Laboratory data

composition & method & static permittivity \\
\hline
Ba4Sm3.7333Nd5.6Ti18O54 (ceramic, microwave frequency) & experiment & 83.4 \\
TiO2 (at 1 MHz, in the basal plane, 298 K) & experiment & 85.8 \\
Ag3AsS3 (proustite, unclamped, at 20 MHz, along a, 298 K) & experiment & 16.5 \\
Sr0.25Ba0.75Nb2O6 (4mm, 10 kHz, along c) & experiment & 250 \\